Values from experiment

composition & method & unit cell \\
\hline
P (black, 298 K) & experiment & a = 3.31 Å, b = 4.38 Å, c = 10.5 Å \\
KBr (Fm-3m, rock salt) & experiment & a = 6.597 Å \\
Cr1.04Fe0.96B (M2B, orthorhombic) & experiment & a = 14.585 Å, b = 7.331 Å, c = 4.223 Å \\
Co2CrAl (Fm-3m, L2_1) & experiment & a = 5.727 Å \\
MnSn2 (tI12) & experiment & a = 6.66 Å \\
Sr (Fm-3m, fcc) & experiment & a = 6.1 Å \\
(La0.875Sr0.125)2CuO4 (I4/mmm, K2NiF4 type, tetragonal) & experiment & a = 3.768 Å, c = 13.247 Å \\
NaCa2Mg3(PO4)2(PO2(OH)2)(CO3)(OH)2(H2O)4 (girvasite) & experiment & a = 6.522 Å, b = 12.25 Å, c = 21.56 Å \\
SrLaAlO4 (I4/mmm, tetragonal) & experiment & a = 3.755 Å, c = 12.62 Å \\
LuCrB4 (298 K) & experiment & b = 11.38 Å \\
RbPO3 (powder, HT (high-temperature form)) & experiment & a = 13.338 Å, b = 4.577 Å, c = 6.147 Å \\
Cr5Ni3Si2 (octagonal quasicrystal, period along the eightfold axis) & experiment & c = 6.3 Å \\
Na60Au78Sn24 (bcc, related to Mg32(Zn,Al)49 type, composition from structural analysis; chemical analysis gave Na2Au3Sn) & experiment & a = 14.989 Å \\
Na3TaF8 (monoclinic) & experiment & a = 11.52 Å, b = 5.38 Å, c = 11.21 Å \\
LiCsZnS2 (tetragonal) & experiment & a = 4.092 Å, c = 13.974 Å \\
W0.3325Ta0.3325Mo0.1425Nb0.1425Ni0.05 (Im-3m, polycrystal, bcc, spark plasma sintered at 1700 °C, nominal composition, minor oxide inclusions) & experiment & a = 3.2 Å \\
CoNb4P (P4/mcc, Nb4CoSi type) & experiment & a = 6.118 Å, c = 4.996 Å \\
MgCo2 (P63/mmc, C14) & experiment & a = 4.859 Å, c = 7.954 Å \\
Te4(MoOCl4)2 & experiment & a = 11.929 Å, b = 6.837 Å, c = 10.498 Å \\
SrCeO3 (perovskite, distorted perovskite, multiple cell) & experiment & a = 8.54 Å, b = 8.54 Å, c = 8.54 Å \\
ZrSiO4 (I41/amd, powder, zircon, synthetic, undoped) & experiment & a = 6.604 Å, c = 5.979 Å \\
Na1.76Ca4Si25.68Al10.32O72(H2O)29.4 (stilbite) & experiment & a = 13.64 Å, b = 18.24 Å, c = 11.27 Å \\
Pu0.5La0.5C2 (f.c. cubic, arc melted, single-phase) & experiment & a = 5.71 Å \\
Be6Ca8(SiO4)6(SO4)2 (cubic) & experiment & a = 8.77 Å \\
Pb10Te6O20(OH)14(SO4)(H2O)5 (schieffelinite, orthorhombic) & experiment & c = 10.47 Å \\
CuInSe2 (film, Cu:In:Se 23.33:25.46:51.21) & experiment & a = 5.771 Å \\
Mo3Ir (Pm-3n, A15) & experiment & a = 4.968 Å \\
FeO (Fm-3m, NaCl type (B1), 160 K) & experiment & a = 4.283 Å \\
TlYbS2 (monoclinic, unique axis c) & experiment & a = 6.92 Å, b = 15.94 Å, c = 4.01 Å \\
Mg3Sb2 (P-3m1, α, La2O3 type) & experiment & a = 4.582 Å, c = 7.243 Å \\
Mn2SiO4 (olivine, Pbnm setting, 298 K) & experiment & a = 4.871 Å, b = 10.636 Å, c = 6.232 Å \\
Th (Fm-3m, α, fcc, 293 K) & experiment & a = 5.079 Å \\